Reported measurements

Experiment gives CdSe (direct, 80 K) a band gap of 1.8 eV.